Measured properties

| formula | bulk modulus [GPa], experimental |
|---|---|
| As2Se3 (amorphous, adiabatic, 298 K) | 14.37 |